According to lab measurements, Ca2Er8(SiO4)6O2 (P63/m, apatite) has a unit cell of a = 9.33 Å, c = 6.75 Å. According to lab measurements, B4C (rhombohedral) has a unit cell of a = 5.631 Å, c = 12.144 Å. In the laboratory, Li0.95V2O5 (film, electrochemically lithiated, h00 oriented) shows a unit cell of a = 11.37 Å, c = 4.68 Å. In the laboratory, SrFeO3 (perovskite, cubic or pseudocubic perovskite cell) shows a unit cell of a = 3.869 Å. In the laboratory, Ti0.884Mn0.116 (Im-3m, bcc (βTi)) shows a unit cell of a = 3.212 Å. According to lab measurements, Ba(Mg0.33Nb0.67)O3 (hexagonal ordered Ba(Sr0.33Ta0.67)O3 type) has a unit cell of a = 5.77 Å, c = 7.08 Å. According to lab measurements, Mn4.85Fe0.15Ge3 (P63/mcm, powder, D8_8 type, 298 K) has a unit cell of a = 7.202 Å, c = 5.037 Å. In the laboratory, HgBa2Ca2Cu3O8 (P4/mmm, Hg-1223, tetragonal) shows a unit cell of a = 3.855 Å, c = 15.842 Å. In the laboratory, H2SO4(H2O)2 shows a unit cell of a = 13.008 Å, b = 7.979 Å, c = 14.881 Å. According to lab measurements, AlAs (cF8) has a unit cell of a = 5.63 Å. According to lab measurements, Tl2U3O9 (powder, hexagonal) has a unit cell of a = 3.972 Å, c = 9.96 Å. In the laboratory, MnSi shows a unit cell of a = 4.557 Å.